Reported measurements

## Mg2Al4Si5O18 (ceramic, cordierite, mean coefficient)
Experimental results
linear thermal expansion coefficient: 1.7 10⁻⁶/K

## Cs (293 K)
Experimental results
linear thermal expansion coefficient: 100 10⁻⁶/K

## C (Fd-3m, diamond, natural diamond, 1600 K)
Experimental results
linear thermal expansion coefficient: 5.9 10⁻⁶/K

## Al2O3 (ceramic, 99.7% alumina, bulk density 3.88 g/cm3, 373 to 773 K)
Experimental results
linear thermal expansion coefficient: 7.6 10⁻⁶/K

## SiO2 (amorphous, fused silica, listed at 300 °C, possibly mean from 0 °C, 573 K)
Experimental results
linear thermal expansion coefficient: 0.627 10⁻⁶/K

## Co (ε, hexagonal)
Experimental results
linear thermal expansion coefficient: 13.8 10⁻⁶/K

## Zn (polycrystal, textured sheet rolled to 2.27 mm, along rolling direction)
Experimental results
linear thermal expansion coefficient: 30.5 10⁻⁶/K